Values from experiment

| compound | magnetic order, measured |
|---|---|
| Pr0.5Ca0.5MnO3 (CE-type) | antiferromagnetic |
| FeRh (Pm-3m, CsCl type, below first-order transition to ferromagnetic near room temperature) | antiferromagnetic |
| K2CuCl4(H2O)2 (tetragonal) | ferromagnetic |
| Pt3Fe (ordered alloy) | antiferromagnetic |
| Ho2PdSi3 | antiferromagnetic |
| NaMnF4 | antiferromagnetic |
| (Fe0.40Ni0.60)75P16B6Al3 (amorphous) | ferromagnetic |
| Fe2SiO4 (Fd-3m, γ, spinel) | antiferromagnetic |
| CoCl2 (hexagonal magnetic-ion lattice) | antiferromagnetic |
| YbMn0.5Fe0.5O3 (P63cm, powder, hexagonal) | antiferromagnetic |
| CeB6 (below 2.3 K, double-k structure) | antiferromagnetic |
| Pt3Fe (disordered, disordered by plastic deformation, 24.9 at.% Fe) | ferromagnetic |